compound, source, activation energy of diffusion [kcal/mol]
"Pb0.5Tl0.5 (for Tl, 480 to 598 K)", experimental, 22.52
"Fe0.999987Bi0.000013 (for Fe, 1023 to 1163 K)", experimental, 59.27
"Cd (for Cd, 473 to 558 K)", experimental, 19.7
"SiO2 (amorphous, glass, for Ar)", experimental, 32